Experimental results

composition, source, ferroelectric Curie temperature [K]
LiTaO3, experimental, 908
Pb0.955Ge0.045Te (approximate), experimental, 150
"Li0.05Na0.95NbO3 (ceramic, on heating)", experimental, 624
BaSrNaNb5O15 (tungsten bronze), experimental, 547